Laboratory data

| compound | density [g/cm³], experimental |
|---|---|
| C (Fd-3m, diamond, 293 K) | 3.5 |
| KEuO2 (R-3m, powder, α-NaFeO2 type, directly measured, not X-ray density) | 5.5 |